Laboratory data

## CsI (at 420 nm, Na-doped)
Measured results
refractive index: 1.8

## LiCl (long-wavelength limit, n infinity)
Measured results
refractive index: 1.6

## Zn3(PO4)2(H2O)4 (β-hopeite)
Measured results
refractive index: 1.6

## Na3VO4(H2O)10 (at 671 nm, along c)
Measured results
refractive index: 1.5

## CsI
Measured results
refractive index: 1.7

## MgF2 (at 500 nm, along c)
Measured results
refractive index: 1.4

## MoO3 (at 589 nm, middle principal value)
Measured results
refractive index: 2.3

## Y3Al5O12 (Ia-3d, at 1064 nm, garnet)
Measured results
refractive index: 1.8

## Fe4(AsO4)2O3 (P-1, at 589 nm, angelellite, natural mineral with some Sb, middle principal value)
Measured results
refractive index: 2.2

## Be3Al2Si6O18 (at 589 nm, beryl, mean over polarisations)
Measured results
refractive index: 1.6

## CaAl2Si3O10(H2O)3 (at 589 nm, scolecite, average for natural mineral, middle principal value)
Measured results
refractive index: 1.5

## Au (at 774 nm, electropolished)
Measured results
refractive index: 0.08

## ZnSiAs2 (long-wavelength electronic limit, along c)
Measured results
refractive index: 3.2

## C (amorphous, film, at 600 nm, a-C, sputtered at 10 W)
Measured results
refractive index: 2.2

## NaAl(CO3)(OH)2 (at 589 nm, dawsonite, greatest principal value)
Measured results
refractive index: 1.6

## Cs2Mg(CrO4)2(H2O)6 (at 589 nm, greatest principal value)
Measured results
refractive index: 1.7

## NaAlO2 (at 589 nm, least principal value)
Measured results
refractive index: 1.6

## Ba3(PO4)2 (at 589 nm, greatest principal value)
Measured results
refractive index: 1.6

## CdS (film, at 600 nm, crystalline film)
Measured results
refractive index: 2.5

## BeAl2O4 (at 589 nm, chrysoberyl)
Measured results
refractive index: 1.7

## Ca2Al2SiO7 (P-421m, at 589 nm, gehlenite, synthetic, along c)
Measured results
refractive index: 1.7

## (NH4)2SO4 (at 656 nm, middle principal value, 353 K)
Measured results
refractive index: 1.5

## NH4HF2 (at 589 nm, solid)
Measured results
refractive index: 1.4

## Mg(NO3)2(H2O)6 (at 589 nm, nitromagnesite, least principal value)
Measured results
refractive index: 1.3

## BaAl2(CO3)2(OH)4(H2O)3 (P-1, at 589 nm, hydrodresserite, least principal value)
Measured results
refractive index: 1.5

## ZnS (optical region)
Measured results
refractive index: 2.4

## Y2O3 (film, at 900 nm)
Measured results
refractive index: 1.8

## Na0.558Ca0.442Al1.442Si2.558O8 (at 589 nm, plagioclase (andesine), low temperature modification, middle principal value)
Measured results
refractive index: 1.6

## BeAl2O4 (chrysoberyl (alexandrite), Cr-doped laser crystal)
Measured results
refractive index: 1.7

## MgO (film, approximate value, antireflection coating)
Measured results
refractive index: 1.7

## CdTe (at 4000 nm)
Measured results
refractive index: 2.7

## As2Se3 (amorphous, at 10000 nm)
Measured results
refractive index: 2.8